Reported measurements

[measured] NaBr (mean over a range from 273 K): volume thermal expansion coefficient = 119 10⁻⁶/K
[measured] CrO3 (mean over range, 90 to 195 K): volume thermal expansion coefficient = 170 10⁻⁶/K
[measured] NiSb2 (300 K): volume thermal expansion coefficient = 53 10⁻⁶/K
[measured] Fe3O4 (magnetite): volume thermal expansion coefficient = 27 10⁻⁶/K
[measured] HgI2 (291 to 398.1 K): volume thermal expansion coefficient = 140 10⁻⁶/K
[measured] HfMgMo1.5W1.5O12: volume thermal expansion coefficient = -6.19 10⁻⁶/K
[measured] AlPO4 (C2221, powder, low-cristobalite): volume thermal expansion coefficient = 99.8 10⁻⁶/K
[measured] TlBr (Pm-3m, CsCl type, 298 K): volume thermal expansion coefficient = 148.08 10⁻⁶/K
[measured] Mg2SiO4 (Pnma, forsterite, 1000 K): volume thermal expansion coefficient = 38 10⁻⁶/K
[measured] Mn (modification uncertain, 293 K): volume thermal expansion coefficient = 63 10⁻⁶/K
[measured] RbCl (mean over range printed as 0-79 C): volume thermal expansion coefficient = 98 10⁻⁶/K
[measured] H2O (ice I, bulk ice, averaged and smoothed data, 100 K): volume thermal expansion coefficient = 39 10⁻⁶/K